Reported measurements

Measurements on LuFeO3 yield a Néel temperature of 623 K. Measurements on Rb2MnBr4(H2O)2 (P-1) yield a Néel temperature of 3.4 K.